Values from experiment

- NaCrO2 (ordered rock salt, approximate): Néel temperature (experimental) 40 K
- Fe6W6C (Fd-3m, polycrystal, Ni6Mo6C type, susceptibility cusp): Néel temperature (experimental) 20 K